Bandgap
- AgGaSiSe4: 2.63 eV
- Cu3SbSe4: 0.31 eV